Values from experiment

According to lab measurements, Y3Co11B4 (mean moment per Co atom, 4.2 K) has a saturation moment per atom of 0.244 μB.
In the laboratory, Gd2Ni17 (corrected for about 2% nickel impurity) shows a saturation moment per atom of 0.463 μB.
According to lab measurements, TbCo3B2 (in 15 T field, 4.2 K) has a saturation moment per atom of 0.898 μB.
According to lab measurements, UGaCo (P-62m, Fe2P type, spontaneous magnetization, easy axis, along c, 4.2 K) has a saturation moment per atom of 0.187 μB.
In the laboratory, NiFe2O4 (Fd-3m, inverse spinel, 0 K) shows a saturation moment per atom of 0.314 μB.
In the laboratory, Y2Ni17 shows a saturation moment per atom of 0.26 μB.
In the laboratory, GdCo4B shows a saturation moment per atom of 0.567 μB.
In the laboratory, Li(Fe0.6Al0.4)5O8 (spinel, 0 K) shows a saturation moment per atom of 0.0186 μB.
According to lab measurements, LaMn2Ge2 (I4/mmm, powder, ThCr2Si2 type, at 20 kOe, 4.2 K) has a saturation moment per atom of 0.6 μB.
In the laboratory, CoS2 (Pa-3, pyrite) shows a saturation moment per atom of 0.28 μB.
In the laboratory, Co2CrAl (Fm-3m, polycrystal, L2_1, annealed 1100 K, 24 h) shows a saturation moment per atom of 0.725 μB.
According to lab measurements, PrCo4B (P6/mmm) has a saturation moment per atom of 0.728 μB.
In the laboratory, CoTiSn (F-43m, C1_b half-Heusler) shows a saturation moment per atom of 0.119 μB.
According to lab measurements, Fe2MnAl (L21, spontaneous magnetisation at 4.2 or 5 K) has a saturation moment per atom of 0.395 μB.
According to lab measurements, Fe (Im-3m, film, bcc, 5.5 monolayers on Ag(001), Ag/Au capped, 4 K) has a saturation moment per atom of 2.58 μB.
According to lab measurements, Ni97Cr2C1 has a saturation moment per atom of 0.462 μB.
In the laboratory, Ni shows a saturation moment per atom of 0.615 μB.
In the laboratory, Co (hexagonal, 4.2 K) shows a saturation moment per atom of 1.72 μB.
According to lab measurements, Nd(Co0.89Fe0.11)9Si2 (I41/amd, polycrystal, BaCd11-derived tetragonal, 300 K) has a saturation moment per atom of 0.748 μB.
In the laboratory, MgFe2O4 (spinel, quenched from high temperature) shows a saturation moment per atom of 0.319 μB.
In the laboratory, GdIr2 (Fd-3m, MgCu2 type, 0 K) shows a saturation moment per atom of 2.3 μB.
In the laboratory, LuFe2 shows a saturation moment per atom of 0.967 μB.
According to lab measurements, Pt2F6 (R-3, LiSbF6 type, 4.2 K) has a saturation moment per atom of 0.2 μB.
According to lab measurements, Fe4N (γ' antiperovskite) has a saturation moment per atom of 1.77 μB.
According to lab measurements, Y2Ni17 has a saturation moment per atom of 0.242 μB.
According to lab measurements, Ni0.7Fe2.3O4 (Fd-3m, spinel, 10 K) has a saturation moment per atom of 0.4026 μB.
In the laboratory, Fe0.894V0.106 (extrapolated to 0 K) shows a saturation moment per atom of 1.91 μB.
In the laboratory, YCo2 (amorphous, per Co atom, extrapolated to 0 K, 0 K) shows a saturation moment per atom of 1.07 μB.
In the laboratory, Co2CrAl (film, Heusler, epitaxial film) shows a saturation moment per atom of 0.325 μB.
According to lab measurements, SmFeNi3B (in 8 to 8.5 T, 4.2 K) has a saturation moment per atom of 0.333 μB.
According to lab measurements, TbCo3B2 (at 6 T, 5 K) has a saturation moment per atom of 1.03 μB.
According to lab measurements, Ni0.9812Mo0.0188 (extrapolated to 0 K, 0 K) has a saturation moment per atom of 0.51 μB.